Laboratory data

## Ni (chemical diffusion, 0-0.93 at.% Mo, for Mo, 1423 to 1673 K)
Experimental results
diffusion prefactor D0: 3 cm²/s

## Ge (relaxed, for As, 763 to 873 K)
Experimental results
diffusion prefactor D0: 5.8 cm²/s

## PbSe (Fm-3m, rock-salt, for Se, 923 to 1123 K)
Experimental results
diffusion prefactor D0: 2.1e-05 cm²/s

## AgBr (for Br)
Experimental results
diffusion prefactor D0: 30000 cm²/s

## Zn (polycrystal, for Zn, 473 to 688 K)
Experimental results
diffusion prefactor D0: 0.19 cm²/s

## Fe0.931Ti0.069 (for Fe, 1273 to 1673 K)
Experimental results
diffusion prefactor D0: 0.4 cm²/s

## InSb (for F)
Experimental results
diffusion prefactor D0: 22 cm²/s

## NiS (for S, in the basal plane, 1073 to 1153 K)
Experimental results
diffusion prefactor D0: 2200000 cm²/s